Experiment gives YBa2Cu3O7 (slightly oxygen-deficient) a superconducting temperature of 93 K. Experiments find that YBa2Cu2.8Ni0.2O7 (ceramic, nominal composition, oxygen content 7-delta) has a superconducting temperature of 74 K. Experiment gives Bi0.26Tl0.74 (ordered state, order not confirmed by diffraction) a superconducting temperature of 4.15 K. Experiments find that Nb0.9011H0.0989 (α-bcc, cooled from 800 C) has a superconducting temperature of 7.38 K. Experiment gives Y0.8Ca0.2Ba2Cu3O7 (zero resistance, nominal oxygen content) a superconducting temperature of 79 K. Experiment gives CaSi2 (Cc type, tetragonal) a superconducting temperature of 1.58 K. Experiments find that Rb2MgC60 (fcc, nominal composition, RbCl by-product present) has a superconducting temperature of 19 K. Experiment gives Ba6.63Si46 (Pm-3n, type I clathrate) a superconducting temperature of 6 K. Experiments find that Fe0.19Co0.19Ni0.20Rh0.21Ir0.21Zr2 (I4/mcm, CuAl2 type) has a superconducting temperature of 5.4 K. Experiments find that GdBa2Cu2.925Ni0.075O6.96 has a superconducting temperature of 79 K. Experiments find that Hg0.7Cr0.3Sr2Ca3Cu4O10.15 (polycrystal, 1234, onset, nominal starting composition, high-pressure synthesised) has a superconducting temperature of 64 K. Experiment gives Tl2Ba2CaCu2O8 (2212, annealed in oxygen flow at 400 C) a superconducting temperature of 104 K. Experiment gives Nb3Sn0.92Al0.08 (Pm-3n, A15, about 8% Al substituted for Sn, maximum Tc) a superconducting temperature of 18.6 K. Experiments find that Nb3Si (Pm-3n, A-15) has a superconducting temperature of 18.5 K. Experiments find that YBa2Cu3O7 (Y123, single-domain crystal, oxygen content near 7) has a superconducting temperature of 90 K. Experiments find that V3Si (Pm-3n, A-15, approximate) has a superconducting temperature of 17 K. Experiments find that La3Se4 (maximum over carrier concentration, n-type) has a superconducting temperature of 10 K. Experiments find that URu2Si2 (tetragonal) has a superconducting temperature of 0.8 K. Experiment gives Mo0.06Ti0.94 (bcc, metastable) a superconducting temperature of 2.04 K. Experiments find that NbTc3 has a superconducting temperature of 10.5 K. Experiments find that CoLa3 (orthorhombic) has a superconducting temperature of 4.01 K. Experiments find that MgB2 (polycrystal, 11B-enriched, before neutron irradiation) has a superconducting temperature of 39.1 K. Experiments find that YBa2Cu3O6.59 (powder) has a superconducting temperature of 47 K. Experiments find that Zr70Pd30 (amorphous, metallic glass) has a superconducting temperature of 2.4 K.